Reported measurements

composition & method & density [g/cm³] \\
\hline
CoSO4(H2O)6 (monoclinic, specific gravity relative to water at 15 C, 288 K) & experiment & 2.019 \\
Cu3AsS4 (I-42m, luzonite, calculated from lattice constants) & experiment & 4.438 \\
Pb3O4 & experiment & 8.925 \\
Hg3Te2UCl6 (monoclinic, 153 K) & experiment & 5.929 \\
Al4(OH)8Si4O10(H2O)4 (halloysite (endellite), calculated from the unit cell) & experiment & 2.12 \\
TaN & experiment & 14.3 \\
Ho2O3 (298 K) & experiment & 8.4 \\
Cu2Ag2Sr6Ge4S16 (cubic, calculated from X-ray cell) & experiment & 4.021 \\
Fe3O4 (magnetite, approximate specific gravity) & experiment & 5.2 \\
MnB4 (monoclinic, theoretical density from lattice) & experiment & 4.45 \\
NH4LiSO4 (Pna21, II, 298 K) & experiment & 1.896 \\
SrSO4 (Pnma, celestine, approximate value for mineral) & experiment & 3.98 \\
Pb2P2O7 (P-1) & experiment & 6.52 \\
BaFe12O19 (P63/mmc, powder, magnetoplumbite-type hexagonal, X-ray density) & experiment & 5.304 \\
C (diamond, CVD synthetic, 300 K) & experiment & 3.51 \\
Tm (hexagonal, 298 K) & experiment & 9.32 \\